Experiments find that PbZr0.384Ti0.416Zn0.02613Ni0.00653Li0.0105Mn0.02Nb0.12315Sb0.01368O3 (ceramic, poled, along poling axis, constant stress) has a static permittivity of 1653.